Values from experiment

Experiment gives Cu a bulk modulus of 143 GPa.
Experiments find that C (P63/mmc, graphite) has a bulk modulus of 34 GPa.
Experiments find that BaTe (isothermal, 298 K) has a bulk modulus of 34.1 GPa.
Experiment gives Cu (300 K) a bulk modulus of 137 GPa.
Experiment gives BeO (P63mc, bromellite, adiabatic) a bulk modulus of 220.1 GPa.
Experiments find that Ni (fcc, from single-crystal stiffnesses) has a bulk modulus of 187 GPa.
Experiments find that Ar (solid, 77 K) has a bulk modulus of 1.26 GPa.
Experiment gives CePtSi2 (Cmcm, CeNiGe2 type, isothermal) a bulk modulus of 119 GPa.
Experiment gives CsI (from single-crystal elastic constants, 80 K) a bulk modulus of 13.9 GPa.
Experiment gives Fe (P63/mmc, hcp, high-pressure phase, zero-pressure value) a bulk modulus of 165 GPa.
Experiment gives Ag a bulk modulus of 99.9 GPa.
Experiment gives (Mg0.22Fe0.78)3Al2Si3O12 (Ia-3d, garnet, adiabatic, 298 K) a bulk modulus of 177 GPa.
Experiments find that Ni3Al (Pm-3m, L1_2) has a bulk modulus of 173.9 GPa.
Experiment gives BaFe1.95Cr0.05As2 (collapsed tetragonal, high-pressure phase, extrapolated to zero pressure, 298 K) a bulk modulus of 117.3 GPa.
Experiments find that NaAlSi2O6 (jadeite, isothermal, K' fixed at 4, 300 K) has a bulk modulus of 129.2 GPa.
Experiments find that Pd77.5Cu6Si16.5 (amorphous) has a bulk modulus of 164 GPa.
Experiments find that Ce7Ni3 (isothermal, 298 K) has a bulk modulus of 24.6 GPa.
Experiments find that Al2O3 (corundum, adiabatic, Voigt-Reuss-Hill average, 298 K) has a bulk modulus of 251.9 GPa.
Experiments find that CdS (P63mc, wurtzite) has a bulk modulus of 62.7 GPa.
Experiments find that CaS (oldhamite, isothermal) has a bulk modulus of 56.7 GPa.
Experiment gives Nb2AsC (MAX 211) a bulk modulus of 224 GPa.
Experiment gives W a bulk modulus of 311.5 GPa.
Experiments find that Sr (fcc) has a bulk modulus of 12 GPa.
Experiment gives NaCl (Fm-3m, rock salt, isothermal, converted from adiabatic, 298 K) a bulk modulus of 23.9 GPa.